Values from experiment

| formula | standard entropy [cal/(mol K)], lab-measured |
|---|---|
| InAs (298 K) | 18 |
| As (α, metallic, 298 K) | 8.4 |
| BaSi2O5 (298 K) | 37 |
| MgI2 (298 K) | 31 |
| Ag2S (298 K) | 35 |
| Rb2Si2O5 (298 K) | 46 |
| SnS2 (berndtite, 298 K) | 21 |
| MnF2 (298 K) | 22 |
| NbOCl3 (298 K) | 38 |
| CdSO4 | 31 |
| Ca2P2O7 (β, 298 K) | 45 |
| VC (nonstoichiometric compound, 298 K) | 6.8 |
| BaI2 (298 K) | 39 |
| EuC2 (298 K) | 24 |
| PtS (PdO type, 298 K) | 13 |
| HgO (298 K) | 18 |
| MnF2 (rutile, 298 K) | 22 |
| UOCl (298 K) | 25 |
| Ca2Si3O8(H2O)2.5 (298 K) | 65 |
| Se (gray, hexagonal, 298 K) | 10 |
| MoO3 (nonstoichiometric compound, 298 K) | 19 |
| MnCl2 (from heat capacity data above 53 K, extrapolated below, 298.15 K) | 28 |
| EuS (298 K) | 24 |
| NaH2PO4 (298.15 K) | 30 |